Laboratory data

BaCe0.8Y0.2O3 (perovskite, oxygen-deficient (O3-delta), in air, 373 to 1173 K) by measurement -> linear thermal expansion coefficient 11.6 10⁻⁶/K
Pb (99.73+% pure, 290 to 373 K) by measurement -> linear thermal expansion coefficient 29.3 10⁻⁶/K
Cd (hexagonal, 293 to 373 K) by measurement -> linear thermal expansion coefficient 30 10⁻⁶/K
Si (LSI chip) by measurement -> linear thermal expansion coefficient 2.4 10⁻⁶/K
LiAlSiO4 (high-quartz type, along a, 293 to 1073 K) by measurement -> linear thermal expansion coefficient 8.6 10⁻⁶/K
Ta (body-centered cubic) by measurement -> linear thermal expansion coefficient 6.5 10⁻⁶/K
Al2O3 (ceramic, 99% alumina, density 3.89 g/cm3, 298 to 673 K) by measurement -> linear thermal expansion coefficient 7.1 10⁻⁶/K
SiO2 (amorphous, flame fused quartz (Type II), 373 to 573 K) by measurement -> linear thermal expansion coefficient 0.58 10⁻⁶/K